Experimental results

By experiment, one obtains for AlN (ceramic, sintered substrate) a thermal conductivity of 120 W/(m K).
Measurements on H2 (solid, normal hydrogen, 13.947 K) yield a thermal conductivity of 0.9 W/(m K).
Measurements on KI (273 K) yield a thermal conductivity of 3.1 W/(m K).
By experiment, one obtains for SiC (beta, CVD material, 298 K) a thermal conductivity of 198 W/(m K).
By experiment, one obtains for SiC (1073 K) a thermal conductivity of 42 W/(m K).
By experiment, one obtains for SiO2 (quartz, along c, 300 K) a thermal conductivity of 10 W/(m K).
By experiment, one obtains for La (hexagonal) a thermal conductivity of 13 W/(m K).
By experiment, one obtains for SiO2 (amorphous, vitreous silica, 80 K) a thermal conductivity of 0.5 W/(m K).